{"formula": "Ru (N1 edge (4s), for Ru)", "source": "experimental", "core-level binding energy [eV]": 75}